Values from experiment

In the laboratory, YAlO3 (at 587.6 nm, greatest principal value) shows a refractive index of 2. According to lab measurements, ZnO (P63mc, at 546 nm, zincite, in the basal plane) has a refractive index of 2. In the laboratory, Ca3Al2(SiO4)3 (Ia-3d, at 589 nm, grossular, approximate, near-pure mineral) shows a refractive index of 1.7. According to lab measurements, Ce2(MoO4)3 (at 589 nm) has a refractive index of 2. In the laboratory, Y2(MoO4)3 (at 589 nm, along c) shows a refractive index of 2. According to lab measurements, LiAlSi2O6 (at 589 nm, spodumene, mean of the principal indices) has a refractive index of 1.7. In the laboratory, HgS (cinnabar, red light, in the basal plane) shows a refractive index of 2.8. According to lab measurements, YAlO3 (at 1078 nm, Nd-doped) has a refractive index of 1.9. In the laboratory, GeSb2Te4 (Fm-3m, film, at 650 nm, rock salt) shows a refractive index of 3.6. According to lab measurements, GaSb (F-43m, zincblende, at band-gap photon energy, 298 K) has a refractive index of 3.8. In the laboratory, ZnS (Irtran 2) shows a refractive index of 2.3. In the laboratory, Al2(OH)3(PO4)(H2O) (Pna21, at 589 nm, senegalite, greatest principal value) shows a refractive index of 1.6. In the laboratory, Pb2Ca7Si6O14(OH)10(SO4)2 (at 589 nm, roeblingite, middle principal value) shows a refractive index of 1.6. In the laboratory, Au (at 633 nm) shows a refractive index of 0.16. According to lab measurements, Fe2O3 (at 671 nm, haematite, in the basal plane) has a refractive index of 3. In the laboratory, CaSi2B2O8 (at 589 nm, danburite, greatest principal value) shows a refractive index of 1.6. In the laboratory, ZnS (P63mc, at 589 nm, wurtzite, higher of two principal indices) shows a refractive index of 2.4. According to lab measurements, SiO2 (at 5000 nm, quartz, in the basal plane) has a refractive index of 1.4. In the laboratory, CaSO4(H2O)2 (at 589 nm, gypsum, approximate mean, birefringent) shows a refractive index of 1.5. In the laboratory, Cu (at 500 nm) shows a refractive index of 1.1. According to lab measurements, K3PO4 has a refractive index of 1.5. In the laboratory, Ca3Al2SO4(OH)2F8(H2O)2 (C2/c, at 589 nm, creedite, middle principal value) shows a refractive index of 1.5. In the laboratory, Na2K5Cl7 (at 589 nm, NaCl-KCl solid solution) shows a refractive index of 1.5. According to lab measurements, Mg3(AsO4)2(H2O)8 (at 589 nm, hoernesite, middle principal value) has a refractive index of 1.6. According to lab measurements, SiO (film) has a refractive index of 1.8. According to lab measurements, Ni3(PO4)2(H2O)8 (C2/m, at 589 nm, arupite, least principal value) has a refractive index of 1.6. In the laboratory, Pt (at 200 nm, 298 K) shows a refractive index of 1.2. According to lab measurements, CaAl(OH)2(PO4)(H2O) (at 589 nm, foggite, middle principal value) has a refractive index of 1.6. In the laboratory, Fe2Al3Si5AlO18 (at 589 nm, cordierite, middle principal value) shows a refractive index of 1.6. According to lab measurements, InAs (F-43m, sphalerite) has a refractive index of 3.5. According to lab measurements, CsCl (at 589 nm, 8-coordinated Cs) has a refractive index of 1.6. In the laboratory, MnSiF6(H2O)6 (at 589 nm, hexagonal, along c) shows a refractive index of 1.4.